Laboratory data

Experiments find that Na (Na 2s, for Na) has a core-level binding energy of 63.55 eV.